Laboratory data

[measured] Er (P63/mmc, hcp, along c, 4.2 K): saturation magnetisation = 3.33 T